Measured properties

## KI (Fm-3m, polycrystal, NaCl structure, Voigt-Reuss-Hill average of single-crystal constants, 298 K)
Measured results
Young's modulus: 15.34 GPa

## Si3N4 (ceramic, indicative value)
Measured results
Young's modulus: 320 GPa

## SiC (P63mc, (0001) face, 6H, 298 K)
Measured results
Young's modulus: 448 GPa

## Dy (α, 298 K)
Measured results
Young's modulus: 61.4 GPa

## C (diamond, along [111])
Measured results
Young's modulus: 1200 GPa

## Al2O3 (sapphire)
Measured results
Young's modulus: 379 GPa

## Al2O3 (ceramic, 99.9 wt% purity, 298 K)
Measured results
Young's modulus: 380 GPa